Reported measurements

composition & method & Curie temperature [K] \\
\hline
Sr0.9Y0.1Fe10Al2O19 (P63/mmc, M-type hexaferrite) & experiment & 622 \\